Experimental results

formula	solid solubility (measured) [per cm³]
Si (at melting point, old ASTM calibration, for O, 1683 K)	2.6e+18
Si (maximum, for S)	3.8e+16
Si (maximum, for Zn, 1598 K)	6e+16
Si (at the melting temperature, approximate, for O)	2e+18
SiC (growth on (0001) face, for B, 2073 K)	2e+19
Si (at the melting point of silicon, equilibrium bulk solubility, for C)	3e+17
SiC (maximum, at high growth temperature, for As)	5e+16
GaAs (for Tm, 1423 K)	4e+17
Si (for Cu, 1573 K)	1.3e+18
Si (for Fe, 1473 K)	1.5e+16
SiC (maximum, doped during sublimation growth, for Li)	1.2e+18
CdTe (maximum, at maximum Cd vapor pressure, temperature approximate, for Ge, 1173 K)	4e+18
Ge (maximum, for Cd, 1113 K)	2e+18
Si (for O, 1429 K)	3.6e+17
Si (for P, 1373 K)	1.2e+21
SiC (for N)	2e+20